Experimental results

Cu2Se (berzelianite, rounded value) by measurement -> reflectance 28.5 %
Pt (at 1500 nm) by measurement -> reflectance 77.7 %
HgS (metacinnabarite, in air, visible light, rounded) by measurement -> reflectance 25 %
Mg (at 9000 nm, massive metal) by measurement -> reflectance 93 %
Rh (film, at 1500 nm, fresh vacuum-deposited surface) by measurement -> reflectance 88.2 %
V7S8 (P3221, at 589 nm, eliopoulosite, extraordinary ray Re' of polished grain, not exactly along c; natural mineral with minor Ni, Fe, Co, Mo) by measurement -> reflectance 41.3 %
Rh (film, at 10000 nm, freshly evaporated) by measurement -> reflectance 97.6 %
Mn (at 435.8 nm) by measurement -> reflectance 50 %
Bi (at 400 nm, polished surface, 293 K) by measurement -> reflectance 57.5 %
Al (film, at 600 nm, freshly evaporated) by measurement -> reflectance 91.1 %
Pd2Sn (Pnma, at 640 nm, paolovite, R2 polarisation, natural mineral) by measurement -> reflectance 59.2 %
InSb (at 413.3 nm, derived from measured optical constants) by measurement -> reflectance 41.6 %
Zn (at 1600 nm) by measurement -> reflectance 90 %
CuAsS (lautite, in air, visible light, rounded) by measurement -> reflectance 32 %
W (at 488 nm) by measurement -> reflectance 49 %
Sb2S3 (stibnite, green light, along b) by measurement -> reflectance 30.5 %
Au (at 589 nm, native gold) by measurement -> reflectance 85.5 %
GaSb (at 206.6 nm, calculated from measured dielectric function) by measurement -> reflectance 61 %
Ti (at 10000 nm, 25 deg incidence, bright metal surface, 298 K) by measurement -> reflectance 85 %
Fe (at 1240 nm) by measurement -> reflectance 67.8 %
PbCl2 (at 94000 nm, residual-ray band) by measurement -> reflectance 71.4 %
ZnCr2O4 (Fd-3m, at 589 nm, zincochromite, spinel) by measurement -> reflectance 11.6 %
Cu10Bi12S23 (C2/m, at 640 nm, cuprobismutite, R2, higher of bireflectance pair, natural mineral) by measurement -> reflectance 42.3 %
AuAgTe4 (P2/c, at 460 nm, sylvanite, in air, minimum reflectance Rp, least principal value) by measurement -> reflectance 41.9 %